Measured properties

Ni (cubic, 298 K) | measured | elastic constant C44 124.7 GPa
MgAl2O4 (Fd-3m, spinel, adiabatic, 298 K) | measured | elastic constant C44 154 GPa
Zn (hexagonal, adiabatic, 298 K) | measured | elastic constant C44 38.3 GPa
CdTe (cubic, 77 K) | measured | elastic constant C44 20.95 GPa